It takes 2.28 eV to lift an electron across the band gap of CsBiGeS4. The band gap of AlGe2 is 0 eV, as it is metallic.